Values from experiment

By experiment, one obtains for PbTe (powder, smoothed fit to measured a(T), 80 K) a linear thermal expansion coefficient of 17 10⁻⁶/K. Measurements on Co (hexagonal) yield a linear thermal expansion coefficient of 12 10⁻⁶/K. Measurements on Cd (hcp) yield a linear thermal expansion coefficient of 30 10⁻⁶/K. By experiment, one obtains for CaMg0.7Al0.6Si1.7O6 (clinopyroxene, along a) a linear thermal expansion coefficient of 8.1 10⁻⁶/K. By experiment, one obtains for Al2O3 (R-3c, sapphire, along c) a linear thermal expansion coefficient of 8.6 10⁻⁶/K. Measurements on KAl3Si3O10(OH)2 (muscovite, parallel to cleavage plane, in the basal plane, 273 to 373 K) yield a linear thermal expansion coefficient of 8.5 10⁻⁶/K. Measurements on SrTiO3 (cubic) yield a linear thermal expansion coefficient of 10 10⁻⁶/K. Measurements on MgO (ceramic, 100 K) yield a linear thermal expansion coefficient of 2.2 10⁻⁶/K. Measurements on TiO2 (along c, 300 K) yield a linear thermal expansion coefficient of 9 10⁻⁶/K. By experiment, one obtains for Er (along a, 293 K) a linear thermal expansion coefficient of 6 10⁻⁶/K. Measurements on NbBe12 (mean, 80-600 F, 300 to 589 K) yield a linear thermal expansion coefficient of 12 10⁻⁶/K. Measurements on TiC yield a linear thermal expansion coefficient of 7.9 10⁻⁶/K. Measurements on Ta0.901W0.099 (well-annealed alloy, provisional values, 1400 K) yield a linear thermal expansion coefficient of 8 10⁻⁶/K. Measurements on Mn (δ (bcc)) yield a linear thermal expansion coefficient of 42 10⁻⁶/K. Measurements on Os (P63/mmc, hcp, average over directions) yield a linear thermal expansion coefficient of 4.7 10⁻⁶/K. Measurements on Dy (273 to 373 K) yield a linear thermal expansion coefficient of 7.7 10⁻⁶/K. Measurements on MgF2 (P42/mnm, in the basal plane, 300 K) yield a linear thermal expansion coefficient of 8.9 10⁻⁶/K. By experiment, one obtains for NH4Cl (solid, 313 K) a linear thermal expansion coefficient of 62 10⁻⁶/K. By experiment, one obtains for RbBr (Fm-3m, rock-salt, 200 K) a linear thermal expansion coefficient of 35 10⁻⁶/K. Measurements on Al0.73Sc0.27N (film, SiN-capped film on Mo/AlN/Si, on cooling after 1100 C anneal, along c, 303 to 1373 K) yield a linear thermal expansion coefficient of 6 10⁻⁶/K. By experiment, one obtains for Zn2SiO4 (ceramic, about 95% pure, balance glass, 298 to 373 K) a linear thermal expansion coefficient of 0.8 10⁻⁶/K. By experiment, one obtains for SiO2 (polycrystal, low quartz, 273 to 683 K) a linear thermal expansion coefficient of 15 10⁻⁶/K. By experiment, one obtains for HfMnMo3O12 (P21/c, ceramic, monoclinic, 300 to 325 K) a linear thermal expansion coefficient of 12 10⁻⁶/K. By experiment, one obtains for Te (helical chain, in the basal plane, 300 K) a linear thermal expansion coefficient of 30 10⁻⁶/K.